Experimental results

| formula | melting point [°C], experimental |
|---|---|
| K2CdF4 (incongruent) | 710 |